Reported measurements

- MnO2 (tetragonal, 298 K): density (experimental) 5.08 g/cm³
- Cu2(UO2)2V2O8(OH)2(H2O)6 (P21/c, sengierite, measured specific gravity): density (experimental) 4.05 g/cm³